Measured properties

CaZn2As2 (P-3m1, CaAl2Si2 type, for Zn-As) was studied experimentally, and its bond length equals 2.53 Å.

Cu2(OH)3Br (for Cu-O) was studied experimentally, and its bond length equals 1.97 Å.

As measured, MnF3 (shortest of three Jahn-Teller distorted pairs, for Mn-F) is found to have a bond length of 1.79 Å.

As measured, KAl3(OH)6(SO4)2 (R3m, for K-O) is found to have a bond length of 2.8 Å.